Laboratory data

By experiment, one obtains for KAlSi3O8 (C2/m, orthoclase, natural Or94 grains, cylindrical diffusion model, for Na, along ac plane, 773 to 1073 K) an activation energy of diffusion of 52.7 kcal/mol.

By experiment, one obtains for Cu0.72Zn0.28 (α, partial diffusion coefficient, for Zn, 973 to 1183 K) an activation energy of diffusion of 41.2 kcal/mol.

Measurements on Ti0.95U0.05 (γ, interdiffusion, for Ti, 1223 to 1348 K) yield an activation energy of diffusion of 30.2 kcal/mol.

By experiment, one obtains for Cu (for Fe) an activation energy of diffusion of 51 kcal/mol.

Measurements on UO2 (polycrystal, for Pm, 1393 to 1683 K) yield an activation energy of diffusion of 56.8 kcal/mol.

Measurements on Ni0.531Al0.469 (δ, for Co, 1323 to 1623 K) yield an activation energy of diffusion of 67.6 kcal/mol.

Measurements on TaC (for C, 2073 to 2973 K) yield an activation energy of diffusion of 86 kcal/mol.

Measurements on Ag (for Sn) yield an activation energy of diffusion of 39 kcal/mol.

By experiment, one obtains for Cd (for Cd, along c) an activation energy of diffusion of 18.2 kcal/mol.

By experiment, one obtains for Ni0.84Mo0.16 (polycrystal, for Mo, 1223 to 1623 K) an activation energy of diffusion of 54.6 kcal/mol.

Measurements on Fe0.77Ni0.23 (γ, 0-0.1 wt% C, for C, 1123 to 1373 K) yield an activation energy of diffusion of 35.38 kcal/mol.

Measurements on Fe0.953Si0.047 (polycrystal, for Fe, 1073 to 1573 K) yield an activation energy of diffusion of 55.5 kcal/mol.

Measurements on CaAl2Si2O8 (anorthite, An96 composition, for O) yield an activation energy of diffusion of 26.2 kcal/mol.

Measurements on Ti (Im-3m, β (bcc), high-temperature range of non-Arrhenius data, single-process fit, for Cr, 1673 to 1923 K) yield an activation energy of diffusion of 42.5 kcal/mol.

Measurements on Fe0.752Al0.248 (from Snoek relaxation peak of interstitial carbon near 250 C at about 1 kHz, for C) yield an activation energy of diffusion of 23 kcal/mol.

Measurements on Tl (for Tl, in the basal plane, 423 to 548 K) yield an activation energy of diffusion of 22.6 kcal/mol.

Measurements on W (for Re, 2939 to 3501 K) yield an activation energy of diffusion of 162.8 kcal/mol.

Measurements on InAs (F-43m, zinc blende, for Te, 873 to 1173 K) yield an activation energy of diffusion of 29.5 kcal/mol.

Measurements on Tl (β, for Tl) yield an activation energy of diffusion of 20 kcal/mol.

Measurements on Zn0.9915Ag0.0085 (for Zn, along c, 618 to 693 K) yield an activation energy of diffusion of 22.07 kcal/mol.

By experiment, one obtains for Ti (polycrystal, β, for V, 1173 to 1818 K) an activation energy of diffusion of 32.2 kcal/mol.

By experiment, one obtains for U (polycrystal, γ, for Cr, 1117 to 1221 K) an activation energy of diffusion of 21.8 kcal/mol.

By experiment, one obtains for V (for V, 973 to 1323 K) an activation energy of diffusion of 64.6 kcal/mol.

Measurements on Ag0.9795Al0.0205 (polycrystal, for Ag, 973 to 1123 K) yield an activation energy of diffusion of 42.5 kcal/mol.

By experiment, one obtains for Ti0.85Nb0.15 (for Fe, 1123 to 1523 K) an activation energy of diffusion of 35 kcal/mol.

Measurements on PbSe (doped 0.5 mol% Ag2Se, for Pb) yield an activation energy of diffusion of 12.5 kcal/mol.

By experiment, one obtains for Zn (for Cd, in the basal plane, 497 to 689 K) an activation energy of diffusion of 20.42 kcal/mol.

Measurements on Co0.89Ni0.11 (polycrystal, ferromagnetic region, for Ni, 1137 to 1321 K) yield an activation energy of diffusion of 65.6 kcal/mol.

Measurements on V (bcc, low-temperature branch of curved Arrhenius plot, for V, 1113 to 1629 K) yield an activation energy of diffusion of 73.6 kcal/mol.

By experiment, one obtains for U (γ, chemical diffusion, dilute Ba, for Ba, 1123 to 1313 K) an activation energy of diffusion of 40.8 kcal/mol.

Measurements on Mo0.001W0.999 (polycrystal, for W, 2473 to 3073 K) yield an activation energy of diffusion of 130 kcal/mol.

Measurements on Cd (P63/mmc, hcp, for Cd, along c) yield an activation energy of diffusion of 18.2 kcal/mol.